Experiment gives N2 (ε, to zeta phase) a transition pressure of 62 GPa.